Reported measurements

Measurements on Cs (O1, for Cs) yield a core-level binding energy of 23 eV.
Measurements on La0.80Sr0.20CrO3 (3d5/2, C 1s at 284.8 eV, for La) yield a core-level binding energy of 834.2 eV.
By experiment, one obtains for Cu2S (S 2p, for S) a core-level binding energy of 161.9 eV.
By experiment, one obtains for Rh (3d5/2, higher-binding-energy of two surface/bulk components, for Rh) a core-level binding energy of 307.18 eV.